Experiments find that Cu (900 K) has a thermal conductivity of 340 W/(m K).

Experiments find that PbTe (bulk) has a thermal conductivity of 3.5 W/(m K).

Experiments find that SiC (p-type, 4e19 cm-3 Al impurity, 300 K) has a thermal conductivity of 135 W/(m K).

Experiment gives NbC (2366 K) a thermal conductivity of 26 W/(m K).

Experiment gives FeSi2 (293 K) a thermal conductivity of 11.5 W/(m K).

Experiment gives Fe0.65Ni0.35 (Invar, Fe-36 wt% Ni) a thermal conductivity of 14 W/(m K).

Experiments find that Al2O3 (ceramic, α, 373 K) has a thermal conductivity of 26 W/(m K).

Experiments find that Bi (along c, 400 K) has a thermal conductivity of 4.7 W/(m K).

Experiments find that SiC (ceramic, typical technical grade) has a thermal conductivity of 50 W/(m K).

Experiment gives Cu (pure, approximate value, 298 K) a thermal conductivity of 400 W/(m K).

Experiments find that TiC (Fm-3m, ceramic, NaCl type, hot pressed, porosity below 2%, 296 K) has a thermal conductivity of 24 W/(m K).

Experiment gives AgBr (cubic, 413 K) a thermal conductivity of 0.711 W/(m K).

Experiment gives Zn a thermal conductivity of 105 W/(m K).

Experiments find that BeO (hexagonal, 500 K) has a thermal conductivity of 200 W/(m K).

Experiment gives AgBr (face centered cubic) a thermal conductivity of 1.21 W/(m K).

Experiments find that Bi2Te3 (250 K) has a thermal conductivity of 1.85 W/(m K).

Experiments find that RbCl (polycrystal, pressed at 8000 atm, 273 K) has a thermal conductivity of 2.1 W/(m K).

Experiment gives Sb (293 K) a thermal conductivity of 24.6 W/(m K).

Experiment gives SiO2 (amorphous, fused silica, rounded to one digit) a thermal conductivity of 1 W/(m K).

Experiments find that AlN (ceramic, highest value reached, reduced grain boundaries, 298 K) has a thermal conductivity of 272 W/(m K).

Experiments find that In (200 K) has a thermal conductivity of 89.7 W/(m K).

Experiment gives Al0.99685Mn0.00315 (at solidus, along solidification direction, 933 K) a thermal conductivity of 235 W/(m K).

Experiments find that HgI2 (α (red, tetragonal), along a, 300 K) has a thermal conductivity of 0.408 W/(m K).

Experiment gives Tm (polycrystal, 173.2 K) a thermal conductivity of 16 W/(m K).